Values from experiment

- TbCuAl (Fe2P type): magnetic order (experimental) ferromagnetic
- Fe3Pt (Fm-3m, fcc, atomically disordered): magnetic order (experimental) ferromagnetic